Measured properties

According to lab measurements, SiC (ceramic, hot pressed, 293 K) has a thermal conductivity of 130 W/(m K). In the laboratory, AgBiS2 (lattice part, n-type, 298 K) shows a thermal conductivity of 0.68 W/(m K). According to lab measurements, Al2O3 (ceramic, corundum, sintered, density 3.65 g/cm3) has a thermal conductivity of 22.6 W/(m K). In the laboratory, K shows a thermal conductivity of 94.2 W/(m K).